Experimental results

[experimental] Pd2As (P-62m, powder, β, Fe2P type (C22)): unit cell = a = 6.65 Å, c = 3.583 Å
[experimental] HoCo12B6 (R-3m, SrNi12B6 type, 298 K): unit cell = c = 7.454 Å
[experimental] CoSe (P63/mmc, NiAs type): unit cell = a = 3.629 Å, c = 5.301 Å
[experimental] Cu2ZnSn(S0.16Se0.84)4 (film): unit cell = a = 5.648 Å, c = 11.265 Å